Reported measurements

| compound | linear thermal expansion coefficient [10⁻⁶/K], lab-measured |
|---|---|
| Al2O3 (ceramic, commercial sintered alumina, >99.5 wt% Al2O3, 293 to 873 K) | 7.7 |
| Dy (averaged over directions, 300 K) | 7.9 |
| SiO2 (amorphous, film, thermally grown oxide, approximate) | 0.5 |
| TiN (ceramic) | 8.4 |
| SiC (ceramic, typical of most product forms, 298 to 1273 K) | 4.6 |
| TiO2 | 9.2 |
| KNbO3 (perovskite, cubic, mean linear coefficient, 693 to 873 K) | 10 |
| Al6Si2O13 (mullite, along a, 298 to 873 K) | 3 |
| MoSi2 (273 to 1273 K) | 8.41 |
| UO2 (on cooling, 300 to 673 K) | 9.28 |
| CeO2 (Fm-3m, fluorite, 293 to 1173 K) | 10.58 |
| LiAlSi2O6 (β-spodumene, average over directions; listed for 1200 °C, possibly a mean up to it, 1473 K) | 0.9 |
| ZnS (Kodak Irtran 2) | 6.6 |
| BeO (ceramic) | 6.79 |
| Au | 14.13 |
| Al2O3 (ceramic, with 2% Y2O3, 92.5% dense, 298 to 1873 K) | 10 |
| Zn (P63/mmc, hcp, 600 K) | 34.2 |
| Ca3(VO4)2 (R3c, II, trigonal, along a, 293 K) | 12.9 |
| Ni (mean, from total elongation 0-100 °C, 273 to 373 K) | 13 |
| ZnO (P63mc, powder, wurtzite, along c, 298 K) | 3.59 |
| Mn2CoO4 (spinel) | 7 |
| Re (12 K) | 0.023 |
| Co (P63/mmc, hcp) | 12 |
| NaCl (halite, 273 K) | 38.59 |